Values from experiment

Ca2FeCoO5 (Pbcm, brownmillerite, G-type) | measured | magnetic order antiferromagnetic
Gd3Rh2 (polycrystal, Y3Rh2 type) | measured | magnetic order ferromagnetic
MnTiO3 (R-3, ilmenite, antiferromagnetic within honeycomb layers) | measured | magnetic order antiferromagnetic
EuCd2As2 (A-type, low temperature) | measured | magnetic order antiferromagnetic
ErOs2 (P63/mmc, C14 Laves) | measured | magnetic order ferromagnetic
MnCl2 (low-temperature phase II, below 1.81 K) | measured | magnetic order antiferromagnetic
Gd2Fe14BH4.4 | measured | magnetic order ferrimagnetic
CeOs2Al10 (YbFe2Al10 type) | measured | magnetic order antiferromagnetic
MnTe (HEX) | measured | magnetic order antiferromagnetic
U2N2Se (hexagonal) | measured | magnetic order antiferromagnetic
Ni (Fm-3m, fcc) | measured | magnetic order ferromagnetic
YBa2Cu3O6 (undoped insulating phase, Cu spins in CuO2 planes) | measured | magnetic order antiferromagnetic
GdPdSb (P63/mmc, CaIn2 type) | measured | magnetic order antiferromagnetic
SrFeO3 (helical magnetic structure) | measured | magnetic order antiferromagnetic
BaFe2As2 (Fmmm, orthorhombic Fmmm, commensurate spin-density wave) | measured | magnetic order antiferromagnetic
Sc2MnRu2Rh3B2 | measured | magnetic order antiferromagnetic
NiFe2O4 (Fd-3m, spinel, inverse spinel) | measured | magnetic order ferrimagnetic
Fe3(PO4)O3 | measured | magnetic order antiferromagnetic
CrN (bulk sample, below the Neel temperature) | measured | magnetic order antiferromagnetic
Sr0.75La0.25RuO3 (polycrystal) | measured | magnetic order ferromagnetic
Dy (hcp) | measured | magnetic order ferromagnetic
Ni80Si10B10 (amorphous, melt-spun ribbon) | measured | magnetic order ferromagnetic
ZrZn2 (Laves phase, weak itinerant ferromagnet) | measured | magnetic order ferromagnetic
Mn3B4 (Immm, Ta3B4 type) | measured | magnetic order antiferromagnetic
MnO (Fm-3m, rock-salt, moments parallel within (111) planes, opposite in successive planes, 80 K) | measured | magnetic order antiferromagnetic
EuZn2 (Imma, KHg2 type) | measured | magnetic order antiferromagnetic
La0.7Sr0.3MnO3 (observed at room temperature, 300 K) | measured | magnetic order ferromagnetic
CsCoBr3 (P63/mmc, below 15 K; antiferromagnetic from 15 to 28 K) | measured | magnetic order ferrimagnetic
Ni0.60Cu0.32Si0.07 | measured | magnetic order ferromagnetic
CaYCrO4 (Cmce, canted) | measured | magnetic order antiferromagnetic
VCl2 (P-3m1, CdI2 type) | measured | magnetic order antiferromagnetic
CuCrO2 (R-3m, modulated 120 degree structure, not fully three-dimensional) | measured | magnetic order antiferromagnetic